In the laboratory, AlAs (density-of-states, X minima, including all 3 valleys) shows an electron mass of 0.71 m_e.
According to lab measurements, Bi2Te3 (film, single-crystal film, Te vacancies dominant at surface, surface electron-doped by adsorption, along Γ-M) has an electron mass of 0.81 m_e.